Laboratory data

| compound | saturation moment per atom [μB], experimental |
|---|---|
| Mn2Sb (absolute saturation, 0 K) | 0.627 |
| Ni2Mn1.4In0.4Si0.2 (at 5 T, martensitic state, 5 K) | 0.42 |
| AlDyNi4 (P6/mmm, polycrystal, CaCu5 type, 4 K) | 1.15 |
| GdCo9Fe3B6 (R-3m, at 10 T, 17 K) | 0.0468 |